According to lab measurements, PaF4 (monoclinic) has a unit cell of a = 12.86 Å.

In the laboratory, PuFe2 (Fd-3m, Cu2Mg type, Pu-rich) shows a unit cell of a = 7.18 Å.

In the laboratory, CaY2S4 (Yb3S4 type, low-temperature modification) shows a unit cell of a = 12.98 Å, b = 13.11 Å, c = 3.88 Å.

In the laboratory, Au2Pb (Fd-3m, C15 (Cu2Mg type)) shows a unit cell of a = 7.91 Å.

In the laboratory, Pb3SO6 (γ, orthorhombic, 973 K) shows a unit cell of c = 6.099 Å.

In the laboratory, Pr (hcp) shows a unit cell of a = 3.664 Å.

In the laboratory, Pb2SnO4 (powder) shows a unit cell of a = 8.74 Å, c = 6.3 Å.

According to lab measurements, K2S6O6 (triclinic) has a unit cell of a = 7.43 Å, b = 11.32 Å, c = 7.37 Å.

According to lab measurements, PbCO3 (cerussite) has a unit cell of a = 6.13 Å, b = 8.48 Å, c = 5.17 Å.

According to lab measurements, SrZnF4 (I41/a, scheelite) has a unit cell of a = 5.44 Å, c = 11.645 Å.

According to lab measurements, Ti5Si3 (P63/mcm, Mn5Si3 type) has a unit cell of a = 7.429 Å.

In the laboratory, CaAs3 (CaP3 type) shows a unit cell of a = 5.866 Å, b = 5.838 Å, c = 5.921 Å.